Experiments find that Eu (Im-3m, bcc) has a density of 5.2 g/cm³. Experiments find that CdHg3Cl2(SCN)6 (rhombohedral) has a density of 3.5 g/cm³. Experiments find that Na2Ca2(CO3)3 (Amm2, shortite, X-ray density from cell) has a density of 2.6 g/cm³. Experiments find that Fe3C (Pnma, cementite) has a density of 7.7 g/cm³. Experiments find that Ba2GeS4 (orthorhombic, calculated from X-ray cell) has a density of 4.2 g/cm³. Experiment gives Sc2PbSe4 (orthorhombic, calculated from lattice parameters) a density of 6 g/cm³. Experiments find that PaCl5 (C2/c, monoclinic) has a density of 3.8 g/cm³. Experiments find that Mn3Al2(SiO4)3 (garnet (spessartite)) has a density of 4.2 g/cm³. Experiments find that MgCr2O4 (Fd-3m, spinel) has a density of 4.4 g/cm³. Experiments find that SrCO3 (strontianite, listed as specific gravity) has a density of 3.8 g/cm³. Experiments find that Pu0.965Ga0.035 (δ) has a density of 16 g/cm³. Experiments find that Fe2SiO4 (Fd-3m, γ (ringwoodite), 298 K) has a density of 4.8 g/cm³. Experiments find that Ni (fc cubic, 293 K) has a density of 8.9 g/cm³. Experiment gives CaSrSiO4 (Pna21, α'L) a density of 3.9 g/cm³. Experiments find that Mo has a density of 10 g/cm³. Experiment gives MgSiP2 (I-42d, chalcopyrite, from lattice constants) a density of 2.3 g/cm³. Experiment gives Cs2ZnGe3S8 (monoclinic, X-ray density) a density of 3.5 g/cm³. Experiment gives Ti2Be17 a density of 2.5 g/cm³. Experiments find that FeP2 has a density of 5.1 g/cm³. Experiments find that KClO3 (P21/m, monoclinic) has a density of 2.3 g/cm³. Experiment gives Se (gray, hexagonal, 293 K) a density of 4.8 g/cm³. Experiment gives Zn(OH)2 (ε, orthorhombic) a density of 3.1 g/cm³. Experiment gives CaSO4(H2O)2 (C2/c, gypsum) a density of 2.3 g/cm³. Experiments find that Na22K(SO4)9(CO3)2Cl (hanksite, printed as specific gravity) has a density of 2.6 g/cm³.